AlN was studied experimentally, and its formation enthalpy equals -345 kJ/mol. As measured, AlI3 (298 K) is found to have a formation enthalpy of -309 kJ/mol. As measured, CaAl2SiO6 (Ca-Tschermak, 298 K) is found to have a formation enthalpy of -3296.6 kJ/mol. As measured, Cu2O (298 K) is found to have a formation enthalpy of -167.36 kJ/mol. As measured, SiC (P63mc, 6H, 298 K) is found to have a formation enthalpy of -65.2 kJ/mol. SiC (alpha, 298 K) was studied experimentally, and its formation enthalpy equals -62.8 kJ/mol. KBrO3 (trigonal) was studied experimentally, and its formation enthalpy equals -358 kJ/mol. GeSb8Te13 (layered tetradymite-like, silver-saturated, extrapolated from 455-505 K, 298 K) was studied experimentally, and its formation enthalpy equals -248.06 kJ/mol.